Experimental results

Ca2Sr(PO4)2 (R3c, powder, whitlockite-type) | measured | unit cell a = 10.56 Å, c = 38.06 Å
Y0.95Tb0.05TaO4 (powder, M' monoclinic) | measured | unit cell a = 5.3 Å, b = 5.46 Å, c = 5.12 Å
SrBPO5 (hexagonal, cell with doubled c axis) | measured | unit cell c = 13.66 Å
Cu9Si10O29(H2O)11 (apachite) | measured | unit cell a = 12.89 Å, b = 6.05 Å, c = 19.11 Å
W6Fe7 (R-3m, D8_5) | measured | unit cell a = 4.76 Å, c = 25.85 Å
In2S3 (Fd-3m, β′, cubic spinel) | measured | unit cell a = 10.75 Å
K8Os2O2(SO4)6(H2O)4 | measured | unit cell a = 10.29 Å, b = 10.48 Å, c = 14.19 Å
MnF2 (rutile) | measured | unit cell a = 4.88 Å, c = 3.29 Å
Nb0.494Zr0.428W0.078 (bcc, quenched; composition converted from wt.% analysis) | measured | unit cell a = 3.38 Å
Tl2Ba2Ca2Cu3O10 (I4/mmm, powder, 150 K) | measured | unit cell a = 3.85 Å, c = 35.66 Å
CdP2 (β, tetragonal) | measured | unit cell a = 5.29 Å, c = 19.74 Å
Sr2Al(PO4)2(OH) (goedkenite) | measured | unit cell a = 8.45 Å, b = 5.74 Å, c = 7.26 Å
CrCl3 (D0_4) | measured | unit cell a = 5.99 Å, c = 17.38 Å
CaAl0.5Nb0.5O3 (experimental value in parentheses beside LDA result) | measured | unit cell a = 5.38 Å, b = 5.42 Å, c = 7.63 Å
Pb5Sb4S11 (α, boulangerite, monoclinic) | measured | unit cell a = 21.55 Å
Tl2SrFe(NO2)6 (J2_1 or related) | measured | unit cell a = 10.4 Å